compound	bulk modulus (lab-measured) [GPa]
(Mg0.2Fe0.8)3Al2Si3O12 (almandite-pyrope, garnet, isothermal, natural sample, pressure derivative fixed at 5.45, 298 K)	173
SrFCl	61
Bi	31.6
Pt	274.7
FeS2 (Pa-3, pyrite, linear fit to P-V data, 298 K)	157
TmZn (300 K)	70.7
Al2O3	239
MgAl2O4 (spinel, from single-crystal elastic constants)	196
KCl0.832Br0.168 (adiabatic, 373 K)	17.14
GeO2 (P42/mnm, argutite (rutile), isothermal, K' fixed at 7, 298 K)	258
Mg3Al2Si3O12 (Ia-3d, pyrope)	175
CaFeSi2O6 (powder, hedenbergite, isothermal, pressure derivative assumed 4)	119
ZrN	248
CsI	12.7
InSb (cubic, from single-crystal elastic constants, 298 K)	46.9
MgSiO3 (perovskite, isothermal, K' = 4 assumed, 298 K)	246
BaO (Fm-3m, rock salt, adiabatic, Hill average of single-crystal constants, 280 K)	72
B13N2 (R-3m, rhombohedral, pressure derivative fixed at 4, 300 K)	200
Fe (from single-crystal elastic constants, 300 K)	166.4
EuMnO3 (Pnma, orthorhombic, Birch-Murnaghan fit, K0' free, 298 K)	185
Pr (α, 298 K)	28.8
Fe (polycrystal, bcc)	166
Mg1.7Fe0.22SiH0.16O4 (Fd-3m, ringwoodite, hydrous, about 1 wt% H2O; adiabatic, VRH average, 298 K)	176
Ni (fcc)	177
InAs	61
SrTiO3 (Pm-3m, perovskite, cubic, adiabatic, from single-crystal elastic constants, 298 K)	174.1
LuFe2O4 (P-1, powder, T1 triclinic P-1, low-temperature phase, uncertainty 38 GPa, 50 K)	187
Ge (Fd-3m, diamond, derived from single-crystal elastic constants, 298 K)	74.9
RbF (Fm-3m, NaCl type, mean cation polyhedral modulus, equals crystal's by symmetry)	27.3
Cd (0 K)	52.5
BaSnO3 (Pm-3m, ceramic, cubic perovskite)	146
ZnS (F-43m, zincblende)	77.6